Measured properties

| compound | defect level below the conduction band [eV], experimental |
|---|---|
| C (Fd-3m, diamond, donor, for nearest-neighbour substitutional N pair (A-aggregate)) | 4 |
| Si (for ZnFe pair) | 0.47 |
| Si (interstitial C, acceptor, for C) | 0.1 |
| Ge (for Mn) | 0.37 |